Laboratory data

composition	static permittivity (measured)
Sr3CaTa2O9 (ceramic, perovskite, microwave, about 7 GHz)	22
BaTiO3 (constant stress, [111]-poled multidomain, 80 um domains, along [111], 298 K)	1299
PbZn0.0667Nb0.1333Zr0.4Ti0.4O3 (ceramic, perovskite, doped with 0.8 wt% CoCO3, sintered at 1100 C)	1759
CsH3(SeO3)2 (tensor component 11, at 0.1 MHz, 273 K)	80
CdS (P63mc, wurtzite, constant strain, in the basal plane)	8
LiGaO2 (constant stress, along b, 298 K)	6
Ge (293 K)	16.4
PbNb2O6 (piezoelectric transducer material, density 5.9 g/cm3)	240
Pb(Yb0.5Nb0.5)0.6Ti0.4O3 (poled, free (constant stress), along [001])	2700
KMg3(AlSi3O10)(OH)2 (phlogopite, at 1 GHz, natural mica)	6
InAs (from infrared, 298 K)	14.55
Li2WO4 (ceramic, at microwave frequency, sintered at 640 C)	5.5
Si (Fd-3m, diamond, 298 K)	11.9
AlSb (F-43m, zincblende, 300 K)	12
SmBO3 (ceramic, microwave frequency)	9.3
Al2O3 (sapphire, at 3.4 GHz, along c, 298 K)	11.584